Laboratory data

PtSb2 (approximate, n-type, n = 2.26e18 cm-3 at 77 K, calorimetric, 100 K) by measurement -> Debye temperature 280 K
Cu (from specific heat at higher temperatures, calorimetric) by measurement -> Debye temperature 315 K
I8Sb8Ge38 (type-I clathrate, diffraction) by measurement -> Debye temperature 185 K
Sn (I41/amd, white, approximate value) by measurement -> Debye temperature 170 K
Th (Fm-3m, fcc, calorimetric) by measurement -> Debye temperature 140 K
Pr (fit at T near theta/2, calorimetric) by measurement -> Debye temperature 120 K
PbMo6S8 (Chevrel phase, approximate, effective value at room temperature, calorimetric, 298 K) by measurement -> Debye temperature 400 K
Rb (from T^3 range at low temperature, calorimetric) by measurement -> Debye temperature 56 K
Ta (bcc, approximate) by measurement -> Debye temperature 260 K
K (high-temperature harmonic value, from entropy corrected to fixed volume, calorimetric) by measurement -> Debye temperature 102 K
Cr (Im-3m, bcc, calorimetric, 298 K) by measurement -> Debye temperature 424 K
Mo (Debye curve fitted at T near the Debye temperature, calorimetric) by measurement -> Debye temperature 379 K
La1.8Ba0.2CuO4 (nominal O4, calorimetric) by measurement -> Debye temperature 394 K
Ti (low temperature limit) by measurement -> Debye temperature 420 K
Mg (P63/mmc, hcp) by measurement -> Debye temperature 396 K
Mn by measurement -> Debye temperature 409 K
AlAs (cubic) by measurement -> Debye temperature 416 K
U (resistivity) by measurement -> Debye temperature 121 K
Ag (from heat capacity at moderate temperatures, calorimetric) by measurement -> Debye temperature 220 K
Zn81Sc13Mg6 (icosahedral quasicrystal) by measurement -> Debye temperature 240 K
InP by measurement -> Debye temperature 321 K
Hg (solid, from specific heat between 1/3 and 2/3 of theta, calorimetric) by measurement -> Debye temperature 96 K
Bi (rhombohedral, from specific heat between θ/2 and θ, calorimetric) by measurement -> Debye temperature 120 K
SnO (Mössbauer Debye temperature of Sn site, for Sn) by measurement -> Debye temperature 203 K
CdGeP2 (I-42d, chalcopyrite) by measurement -> Debye temperature 340 K
InAs (calorimetric, 80 K) by measurement -> Debye temperature 288 K
CuGaTe2 (low-temperature limit, T to 0 K) by measurement -> Debye temperature 226.2 K
MgO (from measurements near half the Debye temperature) by measurement -> Debye temperature 800 K
NbC0.48 (ε-Fe2N type, computed per mole of metal atoms only, calorimetric) by measurement -> Debye temperature 464 K
LiF (Fm-3m, NaCl structure, from room-temperature elastic constants, elastic, 298 K) by measurement -> Debye temperature 739 K
NaI (Fm-3m, NaCl structure, low-temperature limit, calorimetric, 0 K) by measurement -> Debye temperature 164.2 K
Li by measurement -> Debye temperature 342.5 K